Values from experiment

Measurements on Zr5Si3 (298 K) yield a formation enthalpy of -137.6 kcal/mol.
Measurements on AlI3(NH3) (298 K) yield a formation enthalpy of -119 kcal/mol.
By experiment, one obtains for Cu2SO5 (298 K) a formation enthalpy of -223.8 kcal/mol.
Measurements on BeH2 (298 K) yield a formation enthalpy of -4.55 kcal/mol.
Measurements on ZrB2 (298 K) yield a formation enthalpy of -76.7 kcal/mol.
By experiment, one obtains for LiHF2 (298 K) a formation enthalpy of -225.22 kcal/mol.
Measurements on BiI3 (AsI3 type, 298 K) yield a formation enthalpy of -36 kcal/mol.
By experiment, one obtains for Tb2O3 (298 K) a formation enthalpy of -445.5 kcal/mol.
Measurements on TeO2 (Pbca, tellurite) yield a formation enthalpy of -77.1 kcal/mol.
Measurements on KCl (NaCl type, 298 K) yield a formation enthalpy of -104.37 kcal/mol.
By experiment, one obtains for Na3Hg2 a formation enthalpy of -22.2 kcal/mol.
Measurements on LaI3 (PuBr3 type, 298 K) yield a formation enthalpy of -157 kcal/mol.
By experiment, one obtains for Sb2O3 (A (low-temperature solid), 298 K) a formation enthalpy of -171 kcal/mol.
Measurements on RuS2 (298 K) yield a formation enthalpy of -47 kcal/mol.
Measurements on InCl2 (298 K) yield a formation enthalpy of -86.7 kcal/mol.
By experiment, one obtains for Mn(OH)3 (298 K) a formation enthalpy of -221 kcal/mol.